Measured properties

Measurements on P (rhombohedral, A7, to metallic six-coordinate cubic phase) yield a transition pressure of 10.2 GPa.